Values from experiment

In the laboratory, AgBi3S5 (298 K) shows a standard entropy of 368 J/(mol K).